- U3Si2 (P4/mbm, tetragonal, 293 to 873 K): linear thermal expansion coefficient (measured) 15.2 10⁻⁶/K
- KCl (100 K): linear thermal expansion coefficient (measured) 25.4 10⁻⁶/K